When GdFeO3 (orthoferrite (perovskite), weak net moment of canted antiferromagnet, 298 K) is measured, the saturation magnetisation is 0.00942 T.

Researchers measured Mn4N (cubic, 298 K) and found that its saturation magnetisation is 0.23 T.